[measured] C (Fd-3m, diamond, natural type IIa, 293 K): thermal conductivity = 26 W/(cm K)
[measured] Rh (20 K): thermal conductivity = 11.2 W/(cm K)
[measured] Mg2Si0.4Ge0.6 (300 K): thermal conductivity = 0.0268 W/(cm K)
[measured] LiAlSi2O6 (ceramic, β-spodumene, 10% apparent porosity, 783.2 K): thermal conductivity = 0.013 W/(cm K)
[measured] Ag (purity at least 99.9%, 100 K): thermal conductivity = 4.5 W/(cm K)
[measured] GaN (film, 1.5e+17 carriers per cm³, n-type, HVPE film on sapphire (0001), 300 K): thermal conductivity = 1.68 W/(cm K)
[measured] MgAl2O4 (Fd-3m, spinel, natural ruby spinel R-4z, Cr, Fe, V and Zn impurities, 82.62 K): thermal conductivity = 1.19 W/(cm K)
[measured] TiC (ceramic, specific gravity 4.5, 293 K): thermal conductivity = 0.3 W/(cm K)
[measured] SiC (polycrystal, sublimed, coarse grained, approximate value, 973 K): thermal conductivity = 0.57 W/(cm K)
[measured] SiO2 (amorphous, fused silica, recommended values, high-purity clear fused, 500 K): thermal conductivity = 0.0162 W/(cm K)
[measured] Al2O3 (R-3c, ceramic, corundum, 99.9% pure, 15-45 um grains, 673 K): thermal conductivity = 0.13 W/(cm K)
[measured] C (Fd-3m, film, diamond, early CVD diamond, limited by impurities and defects): thermal conductivity = 11 W/(cm K)
[measured] Pt (273 K): thermal conductivity = 0.71 W/(cm K)
[measured] MgO (ceramic, 3-7% porosity, 1473 to 1673 K): thermal conductivity = 0.06 W/(cm K)
[measured] Ta (1973 K): thermal conductivity = 0.64 W/(cm K)
[measured] C (graphite, pyrolytic graphite, in the basal plane, 800 K): thermal conductivity = 6.67 W/(cm K)